Measured properties

compound, source, bond length [Å]
"FeSb3 (Im-3, skutterudite, shorter edge of pnicogen ring, for Sb-Sb)", measured, 2.907
"SiO2 (P42/mnm, stishovite, for Si-O)", measured, 1.78
"Tc8Br13(H2O)2 (P21/c, terminal Br, for Tc-Br)", measured, 2.509
"Zn2GeO4 (R-3, willemite type, shortest of four distances, for Ge-O)", measured, 1.75